Measured properties

| composition | extinction coefficient, lab-measured |
|---|---|
| Rh (film, at 550 nm, indicative, varies with preparation) | 5.016 |